formula, source, refractive index
"CuSO4(H2O)5 (at 589 nm, triclinic, middle principal value)", measured, 1.539
CuBr (at 488 nm), measured, 2.201
"Se (n_infinity, electronic long-wavelength limit, in the basal plane)", measured, 2.65
"NaAl(SiO3)2 (at 589 nm, middle principal value)", measured, 1.659
"Pt(NH3)2(NO2)2 (at 589 nm, greatest principal value)", measured, 1.8
"LiYF4 (at 1053 nm, doped with 1 at.% Nd, along c, 298 K)", measured, 1.4704
"Cu (at 405 nm, bulk sample)", measured, 1.0769
"Fe3(PO4)2(OH)2(H2O)6 (at 589 nm, ferrostrunzite, greatest principal value)", measured, 1.723
"La2(CO3)3(H2O)8 (at 589 nm, lanthanite, least principal value)", measured, 1.52